Laboratory data

In the laboratory, Si (boron-doped, 1.5e20 cm-3) shows a unit cell of a = 5.425 Å.
In the laboratory, UBe12.97Al0.03 shows a unit cell of a = 10.257 Å.
In the laboratory, K0.78V10.44O17.22 (hollandite type, monoclinic I2/m, c unique) shows a unit cell of a = 10.979 Å, b = 9.383 Å, c = 2.922 Å.
In the laboratory, Sm2SnS5 (orthorhombic) shows a unit cell of a = 11.18 Å.
In the laboratory, Sm3Ru4Ge13 (Pm-3n, Pr3Rh4Sn13 type) shows a unit cell of a = 9.018 Å.
In the laboratory, Ni3Nb (D0_a) shows a unit cell of a = 5.106 Å, b = 4.251 Å, c = 4.553 Å.
In the laboratory, SnI4(S8)2 (orthorhombic) shows a unit cell of b = 21.805 Å.
In the laboratory, PrBa2Cu3O7 (nominal oxygen content) shows a unit cell of a = 3.863 Å, b = 3.91 Å, c = 11.694 Å.
In the laboratory, Mn3B0.5P0.5 (tetragonal) shows a unit cell of a = 9.121 Å, c = 4.53 Å.
According to lab measurements, CuAlO2 (delafossite) has a unit cell of a = 2.86 Å.
According to lab measurements, As4S3 (dimorphite-α (HT)) has a unit cell of a = 9.158 Å, b = 8.033 Å, c = 10.2 Å.
According to lab measurements, Ni2TiAl (Fm-3m, L2_1) has a unit cell of a = 5.865 Å.
In the laboratory, CuAl2 (I4/mcm, CuAl2 type (tI12)) shows a unit cell of a = 6.063 Å, c = 4.872 Å.
In the laboratory, CsVF4 (TlAlF4-related) shows a unit cell of a = 7.796 Å, c = 6.574 Å.
In the laboratory, Sn14In10P21.2I8 (powder, tetragonal) shows a unit cell of a = 24.745 Å, c = 11.067 Å.
According to lab measurements, Ba8Ga16Sn30 (I-43m, 5.5e+19 carriers per cm³, type-VIII clathrate, n-type, Sn-flux grown, Sn excess x = 30) has a unit cell of a = 11.596 Å.
According to lab measurements, Be(OH)2 (α, tetragonal) has a unit cell of a = 10.88 Å, c = 7.83 Å.
In the laboratory, Al0.77Sc0.23N (P63mc, film, wurtzite, epitaxial film on sapphire, after high-temperature annealing, 298 K) shows a unit cell of a = 3.226 Å, c = 4.996 Å.
In the laboratory, CdSiP2 shows a unit cell of a = 5.678 Å.
In the laboratory, Si3N4 (P31c, α) shows a unit cell of a = 7.818 Å, c = 5.591 Å.
In the laboratory, TbCo6Ge6 (P6/mmm, YCo6Ge6 type) shows a unit cell of a = 5.071 Å, c = 3.905 Å.
According to lab measurements, CaSO4 (anhydrite) has a unit cell of a = 7.006 Å, b = 6.998 Å, c = 6.245 Å.
According to lab measurements, MgCO3(H2O)5 (lansfordite) has a unit cell of a = 12.476 Å, b = 7.626 Å, c = 7.346 Å.
According to lab measurements, BiMnO3 (film, pseudocubic, out-of-plane, epitaxial on SrTiO3(001)) has a unit cell of b = 3.99 Å.